Reported measurements

## Cd3As2 (I41cd, tetragonal)
Measured results
density: 6.21 g/cm³

## KFe(SO4)2(H2O) (P21/m, krausite, calculated from X-ray cell)
Measured results
density: 2.839 g/cm³